Experimental results

Q: What Debye temperature has been measured for Fe (cubic, elastic, 0 K)?
A: 472.44 K.

Task: give the experimental result for Er (calorimetric, 0 K).
Answer: Debye temperature 176.9 K

Q: What Debye temperature has been measured for Bi (low-temperature limit where available, calorimetric)?
A: 119 K.

Task: give the experimental result for ZnTe (F-43m, zincblende, low-temperature limit, elastic).
Answer: Debye temperature 223 K